{"formula": "Cd (291 K)", "source": "experimental", "thermal conductivity [W/(m K)]": 92.9}
{"formula": "TlBr0.42I0.58 (Pm-3m, CsCl type)", "source": "experimental", "thermal conductivity [W/(m K)]": 0.544}